By experiment, one obtains for B3.85C (ceramic, 1% porosity, 800 K) a thermal conductivity of 18 W/(m K).
Measurements on H2 (solid, para with 0.5% ortho, 6 K) yield a thermal conductivity of 30 W/(m K).